Laboratory data

formula & method & Néel temperature [K] \\
\hline
FeTaO4 (P42/mnm) & experiment & 180 \\
EuMnO3 (perovskite, ordering of Mn moments) & experiment & 45 \\
(NH4)2IrCl6 & experiment & 2.15 \\
RbMnBr3 (P63/mmc, CsNiCl3 type) & experiment & 8.8 \\
CoBr2 (hexagonal) & experiment & 19 \\
CoF2 (P42/mnm, rutile) & experiment & 38 \\
Tb0.834Y0.166 & experiment & 202 \\
BaFe2As2 (ThCr2Si2 type, approximate, Fe sublattice ordering) & experiment & 134 \\